{"formula": "GeSe0.65Te0.35 (hexagonal, 633 K)", "source": "lab-measured", "unit cell": "a = 3.856 Å, c = 15.85 Å"}
{"formula": "Fe4N (antiperovskite)", "source": "lab-measured", "unit cell": "a = 3.795 Å"}